Experiment gives Co0.93Ni0.07SbS (298 K) a thermal conductivity of 7.5 W/(m K).
Experiments find that SiO2 (quartz, along a, 298 K) has a thermal conductivity of 5.4 W/(m K).